CeBe₁₃ is metallic, so its band gap is 0 eV.

The band gap of OsBe₂ is 0 eV, as it is metallic.